CdS (film, direct, Tauc plot, 298 K) was studied experimentally, and its optical gap equals 2.4 eV.

As measured, Ba2LaBiO6 (powder, square-root (indirect-type) extrapolation, diffuse reflectance) is found to have an optical gap of 1.8 eV.

As measured, TlCl (threshold of indirect exciton absorption tail, optical absorption, 2 K) is found to have an optical gap of 3.2 eV.

CdS (film, direct; sputtered 190 W, 80 min, 330 °C substrate, Tauc plot, 300 K) was studied experimentally, and its optical gap equals 2.4 eV.

ZnO (P63mc, powder, wurtzite, direct, calcined at 1100 C, UV absorption) was studied experimentally, and its optical gap equals 3.2 eV.

As measured, ZrO2 (film, inner layer of anodic film on Zr, amorphous or nanocrystalline, photocurrent spectroscopy) is found to have an optical gap of 4.6 eV.

InN (P63mc, film, 6e+18 carriers per cm³, wurtzite, n-type, absorption edge at Fermi wave vector, includes Burstein-Moss shift, spectroscopic ellipsometry, in the basal plane) was studied experimentally, and its optical gap equals 0.8 eV.

NiS2 (direct, 300 K) was studied experimentally, and its optical gap equals 0.3 eV.

As measured, Pb5S2I6 (approximate value, reflectance, 298 K) is found to have an optical gap of 2.0 eV.

As measured, ZrO2 (film, spray-pyrolysed sol-gel film) is found to have an optical gap of 5.9 eV.

Ga2O3 (film, β, intrinsic) was studied experimentally, and its optical gap equals 4.9 eV.

As measured, HfO2 (film, ALD film, direct allowed transition, optical transmittance) is found to have an optical gap of 5.8 eV.

As measured, Cr2O3 (powder, made by calcining MIL-101(Cr) in air at 500 C, UV-vis absorption) is found to have an optical gap of 2.7 eV.

As measured, TiO2 (film, Nb-doped (sputtering target Ti 94 wt% Nb 6 wt%), indirect Tauc plot, 28 nm film, spectrophotometry) is found to have an optical gap of 3.5 eV.

As measured, In2O3 (film, about 3.2 nm thick, printed from liquid In) is found to have an optical gap of 3.1 eV.

As measured, C60 (film, fullerite, onset in energy-loss spectrum, transmission EELS) is found to have an optical gap of 1.9 eV.

SiO0.147 (amorphous, film, hydrogenated, boron-doped, O/Si ratio from XPS, Tauc plot) was studied experimentally, and its optical gap equals 1.8 eV.

As measured, CdTe (bulk) is found to have an optical gap of 1.4 eV.

V2O5 (Pmmn, film, orthorhombic, direct forbidden, exponent 3/2 extrapolation, optical absorption) was studied experimentally, and its optical gap equals 2.4 eV.

As measured, Cu2ZnGeS4 (orthorhombic wurtz-stannite, optical band edge) is found to have an optical gap of 2.1 eV.

CuInSe2 (film, nearly stoichiometric, slightly In-rich film, optical transmission) was studied experimentally, and its optical gap equals 1.0 eV.

As measured, SnS (Pnma, film, orthorhombic) is found to have an optical gap of 1.3 eV.

As measured, SiC (P63mc, 6H, excitonic gap, free exciton energy, 0 K) is found to have an optical gap of 3.0 eV.

YbS (Fm-3m, optical absorption) was studied experimentally, and its optical gap equals 1.1 eV.

As measured, Ag2Ga2SiS6 (150 K) is found to have an optical gap of 2.4 eV.

As measured, As2Se2Te (amorphous, photon energy where absorption coefficient is about 8 cm-1, optical transmission, 298 K) is found to have an optical gap of 1.0 eV.

SiC (F-43m, 3C, indirect exciton gap, excludes free-exciton binding energy, optical absorption) was studied experimentally, and its optical gap equals 2.4 eV.

As measured, SnO2 (tetragonal, in the basal plane, 298 K) is found to have an optical gap of 3.7 eV.

Sm2Ti2S2O5 was studied experimentally, and its optical gap equals 2.1 eV.

ZnSe (F-43m, zinc blende) was studied experimentally, and its optical gap equals 2.6 eV.

Cu2O (film, plasma evaporated, before annealing, optical absorption) was studied experimentally, and its optical gap equals 2.1 eV.

ZnO (film, polycrystalline, magnetron sputtered, optical absorption, 298 K) was studied experimentally, and its optical gap equals 3.3 eV.